formula, source, magnetic order
"NiF2 (canted in ab plane, weak ferromagnetic moment)", experimental, antiferromagnetic
MnS (α), experimental, antiferromagnetic
Sr2.5Ca11.5Cu24O41, experimental, antiferromagnetic
"Rh2MnGe (Fm-3m, L21)", experimental, ferromagnetic
"Bi2Fe4O9 (Pbam, ceramic, mullite-type orthorhombic)", experimental, antiferromagnetic
"NiPt (Fm-3m, fcc, atomically disordered)", experimental, ferromagnetic
"Au2MnIn (Fm-3m, L21)", experimental, ferromagnetic
La2CuO4 (T phase), experimental, antiferromagnetic
Eu0.9Ba0.1TiO3, experimental, ferromagnetic
Li0.5Fe1.25Cr1.25O4, experimental, ferrimagnetic
Bi0.6Pb0.4Fe0.35Cr0.25Ti0.4O3 (rhombohedral perovskite), experimental, ferrimagnetic
FeCl2(H2O)2 (ferromagnetic chains along c coupled antiferromagnetically), experimental, antiferromagnetic